Reported measurements

Q: What linear thermal expansion coefficient has been measured for Sb (mean from 0 °C, in the basal plane, 273.15 to 673.15 K)?
A: 8.1 10⁻⁶/K.